Experimental results

Experiment gives CoSe2 (Curie-Weiss fit above 300 K, for Co) an effective paramagnetic moment of 1.72 μB.